Experimental results

Ni (isotropic solid, 293 K) | measured | Poisson's ratio 0.31
Ta (polycrystal, 298 K) | measured | Poisson's ratio 0.34